Reported measurements

Gd2O3 (Ia-3, cubic bixbyite) by measurement -> density 7.6 g/cm³
Nd2O2S by measurement -> density 6.5 g/cm³
PbS (galena, from specific gravity) by measurement -> density 7.6 g/cm³
CsI (undoped) by measurement -> density 4.5 g/cm³
Hf3AlN (ceramic) by measurement -> density 11 g/cm³
Ba (0 K) by measurement -> density 3.6 g/cm³
Cu3(WO4)2(OH)2 (cuprotungstite, specific gravity of mineral) by measurement -> density 7.1 g/cm³
NaNO3 (soda niter, from specific gravity) by measurement -> density 2.3 g/cm³
Ac2O3 (hexagonal, 293 K) by measurement -> density 9.2 g/cm³
CrN (face-centred cubic) by measurement -> density 6.1 g/cm³
Be (hexagonal, 293 K) by measurement -> density 1.8 g/cm³
FeAl(PO4)(OH)2(H2O) (Aea2, childrenite, measured specific gravity) by measurement -> density 3.2 g/cm³
FeWO4 (ferberite) by measurement -> density 7.5 g/cm³
Si3N4 (amorphous, film, sputtered, 290 nm thick) by measurement -> density 3.1 g/cm³
Tm by measurement -> density 9.3 g/cm³
CaCO3 (R-3c, calcite, from specific gravity) by measurement -> density 2.7 g/cm³